Experimental results

Au (173 K) by measurement -> Seebeck coefficient 1 μV/K